{"formula": "SiO2 (mean index of birefringent crystalline form)", "source": "measured", "refractive index": 1.6}
{"formula": "ZnTe (at 299792 nm, at 1 THz)", "source": "measured", "refractive index": 3.2}
{"formula": "Na2CO3(H2O)10 (monoclinic, single value)", "source": "measured", "refractive index": 1.4}
{"formula": "Mn4Al2(Si2Al2)O10(OH)8 (at 589 nm, kellyite, least principal value)", "source": "measured", "refractive index": 1.6}